Values from experiment

CaWO4 (tetragonal, 293 K) by measurement -> elastic constant C13 50.4 GPa